What is the band gap of Cs2HgSn3Se8? It is 1.96 eV.

For CsZnPrTe3, the band gap is around 2.12 eV.